| composition | superconducting temperature [K], lab-measured |
|---|---|
| La3Ir4Sn13 (Pr3Rh4Sn13 type, cP40) | 2.6 |
| ZrB | 3 |
| La2NiGe3 (P6/mmm, polycrystal, AlB2-derived hexagonal, resistive transition midpoint) | 0.4 |
| CaKFe4As4 (P4/mmm, 1144) | 35 |
| Sr0.5Sm0.5FFeAs (diamagnetic onset at 10 Oe, midpoint of resistive transition; nominal composition) | 54 |
| K2RbC60 (powder, fcc, nominal composition) | 22 |
| Tl2Ba2Ca0.95Y0.05Cu1.96Co0.04O8 (ceramic, Tl-2212, nominal cations) | 103 |
| Nb3Sn0.92Al0.08 (Pm-3n, Cr3Si type) | 18 |